| Compound | Eg (eV) |
|---|---|
| LaORuP | 0 |
| YPO₄ | 8.1 |